{"formula": "Ge (acceptor, -/2-, substitutional, ionization enthalpy corrected for capture activation, for Ag)", "source": "experimental", "defect level below the conduction band [eV]": 0.26}
{"formula": "SiC (P63mc, 6H, Z1/Z2 centre, irradiation-induced, n-type, tentative VC+VSi assignment, for divacancy)", "source": "experimental", "defect level below the conduction band [eV]": 0.7}
{"formula": "GaAs0.625P0.375 (donor, for Te)", "source": "experimental", "defect level below the conduction band [eV]": 0.03}
{"formula": "Si (acceptor, for Zn-Cr pair)", "source": "experimental", "defect level below the conduction band [eV]": 0.1}
{"formula": "Si (interstitial donor (0/+), zero-field value from Poole-Frenkel extrapolation, proposed identity, for Cr)", "source": "experimental", "defect level below the conduction band [eV]": 0.23}
{"formula": "Si (donor, interstitial, for Sc)", "source": "experimental", "defect level below the conduction band [eV]": 0.21}
{"formula": "SiC (F-43m, 3C, donor, originally assigned as acceptor, for W)", "source": "experimental", "defect level below the conduction band [eV]": 0.47}
{"formula": "Si (donor, interstitial, for Ti, 298 K)", "source": "experimental", "defect level below the conduction band [eV]": 0.27}